Q: What mean surface energy has been measured for NaCl (powder, surface enthalpy from heat of dissolution of powder, 298 K)?
A: 0.276 J/m².

Task: give the experimental result for Cu (solid-vapour surface energy).
Answer: mean surface energy 1.7 J/m²

Task: give the experimental result for Cu.
Answer: mean surface energy 1.5 J/m²

Task: give the experimental result for W (solid-vapour, near melting point).
Answer: mean surface energy 2.9 J/m²

Q: What mean surface energy has been measured for Be (in helium, 973 K)?
A: 1 J/m².

Q: What mean surface energy has been measured for Au (at elevated temperature)?
A: 1.3 J/m².

Q: What mean surface energy has been measured for Al2O3 (approximate value)?
A: 0.97 J/m².

Task: give the experimental result for MgO (powder, surface enthalpy, approximate, from excess heat of solution and BET areas of fine powder; may include defect energy, 308 K).
Answer: mean surface energy 1.47 J/m²

Task: give the experimental result for HfC (1723 K).
Answer: mean surface energy 2.13 J/m²

Task: give the experimental result for Au (solid/vapour, average over faces, 1300 K).
Answer: mean surface energy 1.419 J/m²

Task: give the experimental result for C (powder, graphite).
Answer: mean surface energy 0.11 J/m²

Q: What mean surface energy has been measured for Ag (at the melting point)?
A: 1.12 J/m².